Measured properties

compound & method & zone-centre TO phonon [cm⁻¹] \\
\hline
NaF (cubic) & experiment & 244 \\
ZnO (P63mc, wurtzite, E1) & experiment & 414 \\